Cu (at 589 nm) by measurement -> extinction coefficient 2.62
Fe (at 387.5 nm) by measurement -> extinction coefficient 2.5
Zr (at 488 nm, in the basal plane) by measurement -> extinction coefficient 2.78
Al2O3 (amorphous, film, at 515 nm) by measurement -> extinction coefficient 0.0023